Reported measurements

compound, source, piezoelectric coefficient d14 [pC/N]
"SiO2 (α-quartz, 298 K)", measured, -0.67
"ZnSe (cubic, 298 K)", measured, 1.1
GaPO4, measured, 1.9
"SiO2 (quartz, sign positive for left-handed, negative for right-handed)", measured, 0.73